Experiments find that Si (film, 2e+20 carriers per cm³, polycrystalline film, boron-doped from B2H6 at 800-1200 °C, approximate value, Hall) has a hole mobility of 20 cm²/(V s). Experiment gives C (Fd-3m, film, diamond, B-doped, homoepitaxial layer, 298 K) a hole mobility of 1340 cm²/(V s). Experiment gives Ge (nearly pure, intrinsic, 300 K) a hole mobility of 1900 cm²/(V s). Experiment gives GaAs (film, 1.1e+15 carriers per cm³, p-type, undoped epitaxial layer, 293 K) a hole mobility of 370 cm²/(V s). Experiments find that Cu2ZnSnSe4 (film, sputtered polycrystalline film, annealed at 650 C) has a hole mobility of 29 cm²/(V s). Experiment gives AlSb (F-43m, zincblende, approximate) a hole mobility of 400 cm²/(V s). Experiment gives GaAs (F-43m, zincblende, approximate, doping below 1e15 cm-3, 77 K) a hole mobility of 9000 cm²/(V s). Experiments find that CrSi2 (film, hexagonal, polycrystalline film, Hall, 300 K) has a hole mobility of 14 cm²/(V s). Experiments find that SmB66 (2.7e+16 carriers per cm³, Hall, 300 K) has a hole mobility of 15 cm²/(V s). Experiments find that GaSb (cubic, 300 K) has a hole mobility of 850 cm²/(V s). Experiments find that CdSb (Pbca, orthorhombic) has a hole mobility of 2000 cm²/(V s). Experiment gives C (Fd-3m, film, diamond, B-doped about 1e17 cm-3, homoepitaxial on (100), 298 K) a hole mobility of 1000 cm²/(V s).